According to lab measurements, CaF2 (fluorite, at 1 MHz) has a static permittivity of 6.81.
In the laboratory, TlCl (Pm-3m, CsCl type) shows a static permittivity of 31.9.
According to lab measurements, ZnS (293 K) has a static permittivity of 8.8.
According to lab measurements, LiNbO3 (clamped, congruent, doped 1 mol% ZrO2, in the basal plane, 298 K) has a static permittivity of 62.